{"formula": "TaN (Fm-3m, δ, NaCl type)", "source": "experimental", "density [g/cm³]": 16}
{"formula": "H2MoO4 (hexagonal)", "source": "experimental", "density [g/cm³]": 3.1}
{"formula": "Gd2S3 (Pnma, experimental density)", "source": "experimental", "density [g/cm³]": 6.1}
{"formula": "Pb2Cu(AsO4)(CrO4)(OH) (P21/c, fornacite, calculated from X-ray cell)", "source": "experimental", "density [g/cm³]": 6.4}